{"formula": "PtAs2 (Pa-3, sperrylite, natural mineral)", "source": "experimental", "density [g/cm³]": 11}
{"formula": "ZnSO4(H2O)7 (goslarite)", "source": "experimental", "density [g/cm³]": 2}
{"formula": "PdS2 (orthorhombic)", "source": "experimental", "density [g/cm³]": 4.8}
{"formula": "NpSi2 (tetragonal)", "source": "experimental", "density [g/cm³]": 9}
{"formula": "CaMoO4 (powellite)", "source": "experimental", "density [g/cm³]": 4.2}
{"formula": "Mn(OH)2 (pyrochroite, 298 K)", "source": "experimental", "density [g/cm³]": 3.3}
{"formula": "Al2TiO5", "source": "experimental", "density [g/cm³]": 3.7}
{"formula": "SrCd2Ge2 (I4/mmm, ThCr2Si2 type, X-ray density)", "source": "experimental", "density [g/cm³]": 6.3}
{"formula": "(ZrO2)0.98(Y2O3)0.02 (ceramic, tetragonal, coated starting powder)", "source": "experimental", "density [g/cm³]": 6}
{"formula": "Ag2MoO4", "source": "experimental", "density [g/cm³]": 6.2}
{"formula": "Al2O3 (corundum, ruby, rounded value)", "source": "experimental", "density [g/cm³]": 4}
{"formula": "Sn (initial density of shock-wave samples)", "source": "experimental", "density [g/cm³]": 7.3}
{"formula": "U(SiO4)0.4(OH)2.4 (I41/amd, coffinite, zircon type, calculated from X-ray cell)", "source": "experimental", "density [g/cm³]": 6.9}
{"formula": "Ni (99% pure)", "source": "experimental", "density [g/cm³]": 8.9}
{"formula": "UN (theoretical (X-ray) density)", "source": "experimental", "density [g/cm³]": 14}
{"formula": "Al2O3 (melt-drawn fibre)", "source": "experimental", "density [g/cm³]": 4}
{"formula": "S (orthorhombic, native mineral, specific gravity)", "source": "experimental", "density [g/cm³]": 2}
{"formula": "GeBi4Te7 (trigonal, calculated from X-ray cell)", "source": "experimental", "density [g/cm³]": 7.6}
{"formula": "LaF3 (tysonite)", "source": "experimental", "density [g/cm³]": 5.9}
{"formula": "Au0.863Ag0.137", "source": "experimental", "density [g/cm³]": 18}
{"formula": "Re (hex)", "source": "experimental", "density [g/cm³]": 21}
{"formula": "BN (ceramic, hexagonal)", "source": "experimental", "density [g/cm³]": 2.3}
{"formula": "NaCl (cubic)", "source": "experimental", "density [g/cm³]": 2.2}
{"formula": "ZrCl4 (298 K)", "source": "experimental", "density [g/cm³]": 2.8}